Measured properties

composition, source, formation enthalpy [kJ/mol]
MgH2 (from hydrogen-saturated metal and H2 gas), measured, -74
CoSeO3(H2O)2 (298.15 K), measured, -1115.6
K2B4O7 (298 K), measured, -3326.3
"ThC2 (monoclinic, 298 K)", measured, -117.2
NiCr2O4 (298 K), measured, -1392
CdBr2 (298 K), measured, -314.8
YbI3, measured, -561
LiOH(H2O) (298.15 K), measured, -788.01
K4P2O7(H2O)3 (tetragonal), measured, -4110
"Ca2SiO4 (β (larnite), 298.15 K)", measured, -2255
"MgH2 (P42/mnm, rutile, 298 K)", measured, -74
Cu2S (298 K), measured, -79.49
InAs, measured, -57.8
BeSeO4(H2O)4 (orthorhombic), measured, -2170
"Al2SiO5 (Pnnm, andalusite, 298 K)", measured, -2590.3
CsHF2 (298.15 K), measured, -903.9
ThCl4(H2O)8 (298 K), measured, -3673
CaO, measured, -639.5
Pt(OH)2 (298 K), measured, -351.9
"Al6Si2O13 (mullite, 298 K)", measured, -6816.2
ZrO2, measured, -1081
LiBr (cubic), measured, -350
"RuS2 (cubic, 298 K)", measured, -226
"CaSiO3 (β, wollastonite, triclinic, 298 K)", measured, -1583
"NiS (R3m, millerite, 298.15 K)", measured, -84.89
Ag2Te (298 K), measured, -37.2
V2O3 (298 K), measured, -1230
K3As (298 K), measured, -186.2
ZrO(OH)2 (amorphous), measured, -1420
"BaC2 (tetragonal, 298 K)", measured, -74.1
Er(IO3)3 (298.15 K), measured, -1381
Mg(OH)2 (298.15 K), measured, -924.54